Reported measurements

formula	diffusion prefactor D0 (experimental) [cm²/s]
U (β, for U, 970 to 1020 K)	0.014
Cu (for Zn, 873 to 1323 K)	0.34